compound	band gap (lab-measured) [eV]
RbBr	7.4
Gd2O3	5.6
CuGaSe2 (film, approximate value)	1.7
Te	0.3
WS2 (2H, four layers thick)	1.5
Sr2Nb2O7 (layered perovskite)	4.0
Ag2Se (293 K)	0.1
SiC (F-43m, 3C, indirect)	2.4
CdIn2Se4 (298 K)	1.6
Te (trigonal, 0 K)	0.3
GaAs (film, solar cell absorber layer on SiGe/Si)	1.4
ZnTiO3 (approximate value, photocatalyst powder)	3.8
CdTe (F-43m, sphalerite)	1.5
SnSe (Pnma, indirect, 300 K)	0.9
InN	0.7
As2Se3 (direct, 300 K)	1.9